- Pb(Mg0.2333Nb0.4667Ti0.3)O3 (pseudo-tetragonal (4mm), poled along [001]): piezoelectric coefficient e33 (measured) 27.1 C/m²
- Ba2NaNb5O15 (orthorhombic 2mm): piezoelectric coefficient e33 (measured) 4.3 C/m²
- Li2B4O7: piezoelectric coefficient e33 (measured) 0.928 C/m²
- SiC (α, hexagonal): piezoelectric coefficient e33 (measured) 0.2 C/m²
- AlN (P63mc, film, wurtzite, epitaxial, dc magnetron sputtered on (0001) Al2O3): piezoelectric coefficient e33 (measured) 1.55 C/m²
- ZnO: piezoelectric coefficient e33 (measured) 1.2 C/m²
- KNbO3: piezoelectric coefficient e33 (measured) 4.4 C/m²
- Ba0.917Ca0.083TiO3 (ceramic, poled; 95 wt% BaTiO3, 5 wt% CaTiO3, 298 K): piezoelectric coefficient e33 (measured) 13.5 C/m²